Reported measurements

Q: What density has been measured for SiO2 (amorphous, quartz glass, 293 K)?
A: 2.2 g/cm³.

Q: What density has been measured for Ba(ReO4)2(H2O)4?
A: 4.13 g/cm³.

Q: What density has been measured for Nd3B2N4 (orthorhombic)?
A: 7.15 g/cm³.

Q: What density has been measured for Tl (α hexagonal)?
A: 11.85 g/cm³.

Q: What density has been measured for Ca2MgSi2O7 (akermanite)?
A: 2.92 g/cm³.

Task: give the experimental result for ZnS (P63mc, wurtzite).
Answer: density 4.088 g/cm³

Q: What density has been measured for ZnS (F-43m, zincblende, pure material)?
A: 4.06 g/cm³.

Task: give the experimental result for Mg (99.8% pure).
Answer: density 1.74 g/cm³

Q: What density has been measured for H2MoO4?
A: 3.112 g/cm³.

Q: What density has been measured for NaBaPO4(H2O)9 (nabaphite)?
A: 2.3 g/cm³.

Q: What density has been measured for HgI2 (β, yellow orthorhombic, 400 K)?
A: 6.094 g/cm³.

Q: What density has been measured for K2S2O3(H2O)0.333 (monoclinic)?
A: 2.23 g/cm³.